Sodium tantalum oxide has a 4.0 eV band gap. E_g(TaON (P21/c)) = 2.4 eV.